Laboratory data

| composition | melting point [°C], measured |
|---|---|
| Cu4SnS4 (incongruent) | 810 |
| K4P2O7 | 1090 |
| B4H10 | -120 |
| Yb2O3 (approximate) | 2420 |